Values from experiment

## GeO2 (amorphous, UV absorption edge)
Measured results
optical gap: 6.2 eV

## WO3 (microcrystals, hydrothermally grown, UV-vis spectroscopy)
Measured results
optical gap: 2.8 eV

## Cu2O (polycrystal, photoconduction peak coinciding with absorption edge, photoconduction spectral response, 298 K)
Measured results
optical gap: 2.0 eV

## NaBiO3 (indirect, diffuse reflectance)
Measured results
optical gap: 2.5 eV

## Cu4SnS4 (film, film thickness 1 um, optical absorption)
Measured results
optical gap: 1.2 eV

## Ga2O3 (film, pulsed laser deposited)
Measured results
optical gap: 4.9 eV

## InSb (from absorption threshold wavelength, 300 K)
Measured results
optical gap: 0.2 eV

## LiNbO3 (light polarised E perpendicular to c, optical absorption edge, in the basal plane)
Measured results
optical gap: 3.8 eV

## SiO0.7N0.24H0.25 (amorphous, film, PECVD film deposited at 430 C, optical absorption)
Measured results
optical gap: 2.5 eV

## Cu2O (film, cuprite, direct, 230 nm thick film, average of three samples, Tauc plot)
Measured results
optical gap: 2.0 eV

## Si0.4Ge0.6 (amorphous, film, hydrogenated (about 10 at.% H), E04 gap (absorption 10^4 cm-1), photothermal deflection spectroscopy)
Measured results
optical gap: 1.5 eV

## Se (amorphous, film, Tauc gap, optical absorption, 298 K)
Measured results
optical gap: 2.0 eV

## Ga2O3 (β, along b)
Measured results
optical gap: 4.8 eV

## SnO2 (film, sputtered in 2% O2/Ar, Tauc plot)
Measured results
optical gap: 3.8 eV

## LaMg0.6667Ta0.3333O3 (powder, perovskite, diffuse reflectance)
Measured results
optical gap: 4.6 eV

## GeSe2 (amorphous, film)
Measured results
optical gap: 2.1 eV